[experimental] EuF3 (hexagonal): unit cell = a = 6.92 Å, c = 7.09 Å
[experimental] Ta2N (hexagonal): unit cell = a = 3.04 Å, c = 4.9 Å
[experimental] NaNd3(GeO4)2(OH)2 (E type, monoclinic, unique axis a): unit cell = a = 5.26 Å, b = 12.25 Å, c = 13.93 Å
[experimental] Ca5Si6O17(H2O)5 (clinotobermorite 11 A, monoclinic subcell, A2/m setting): unit cell = a = 5.64 Å, b = 3.67 Å, c = 22.64 Å
[experimental] CuNi2S4 (Fd-3m, fletcherite): unit cell = a = 9.52 Å
[experimental] Rb2TiCl6 (Fm-3m, K2PtCl6 type (J1_1)): unit cell = a = 9.94 Å
[experimental] SmNi2Ge2 (I4/mmm, CeAl2Ga2 type): unit cell = a = 4.09 Å, c = 9.81 Å
[experimental] ZnS (zincblende, 298 K): unit cell = a = 5.42 Å
[experimental] TlMo6O17 (P-3m1): unit cell = a = 5.54 Å
[experimental] ThRh2Ge2 (I4/mmm, ThCu2Si2 type): unit cell = a = 4.23 Å, c = 10.05 Å
[experimental] CoSn2 (I4/mcm, CuAl2 type): unit cell = a = 6.36 Å, c = 5.45 Å
[experimental] AlDy2Ge6 (Ce2CuGe6 type): unit cell = a = 4.14 Å, b = 3.99 Å, c = 20.58 Å